AlN (ceramic) by measurement -> Poisson's ratio 0.24
CaMoO4 by measurement -> Poisson's ratio 0.29
Fe (α) by measurement -> Poisson's ratio 0.3
Ba0.075Sr0.025Yb0.1Co4Sb12 (Im-3, polycrystal, skutterudite, 99.4% dense, 298 K) by measurement -> Poisson's ratio 0.22
SiO2 (amorphous, vitreous, 298 K) by measurement -> Poisson's ratio 0.17
Si ((100) face) by measurement -> Poisson's ratio 0.279
Ta (film, thin-film value used as simulation input) by measurement -> Poisson's ratio 0.342
NiTi (austenite) by measurement -> Poisson's ratio 0.33
Al2O3 (R-3c, α-Al2O3, adiabatic, Hill average of single-crystal constants, 300 K) by measurement -> Poisson's ratio 0.236
SiO2 (amorphous, fused silica, Corning 7957) by measurement -> Poisson's ratio 0.16
Se (amorphous) by measurement -> Poisson's ratio 0.343
PbSe (polycrystal, PECS sintered) by measurement -> Poisson's ratio 0.27
Fe2O3 (hematite, isotropic polycrystalline average) by measurement -> Poisson's ratio 0.28
Si ((111) face, face is wafer orientation) by measurement -> Poisson's ratio 0.181
ZnS (FLIR grade) by measurement -> Poisson's ratio 0.29
Au (polycrystal, 99.99% purity) by measurement -> Poisson's ratio 0.42
Ti (nominal handbook value) by measurement -> Poisson's ratio 0.34
Sr by measurement -> Poisson's ratio 0.284
ZrO2 (ceramic) by measurement -> Poisson's ratio 0.3
Yb (β, 298 K) by measurement -> Poisson's ratio 0.207
Cu (polycrystal, oxygen-free copper) by measurement -> Poisson's ratio 0.35
Ni (fcc, commercial purity) by measurement -> Poisson's ratio 0.31
Zr (polycrystal) by measurement -> Poisson's ratio 0.347
EuF2 (Fm-3m, fluorite, Hill average of single-crystal constants, 300 K) by measurement -> Poisson's ratio 0.294
Pb by measurement -> Poisson's ratio 0.375
Pt (fcc) by measurement -> Poisson's ratio 0.34
Al2O3 (approximate, typical value, 298 K) by measurement -> Poisson's ratio 0.25
Si (along [100], 298 K) by measurement -> Poisson's ratio 0.28
SiC (ceramic, hot-pressed, typical grade) by measurement -> Poisson's ratio 0.17
SiO2 (amorphous, Type I, electrically fused quartz) by measurement -> Poisson's ratio 0.17
Al2O3 (ceramic, 99.5% Al2O3, density 3.90 g/cm3) by measurement -> Poisson's ratio 0.22
Cu (polycrystal, derived from measured E and rigidity) by measurement -> Poisson's ratio 0.378